Experiment gives Ba2CoF6 (Curie-Weiss, for Co) an effective paramagnetic moment of 5.2 μB.
Experiments find that NiAl (Pm-3m, CsCl type, dilute Fe impurities in NiAl, per Fe impurity, for Fe) has an effective paramagnetic moment of 4.9 μB.
Experiments find that UGa2 (P6/mmm, AlB2 type, for U, in the basal plane) has an effective paramagnetic moment of 3 μB.
Experiments find that TbCu2Si2 (for Tb) has an effective paramagnetic moment of 9.3 μB.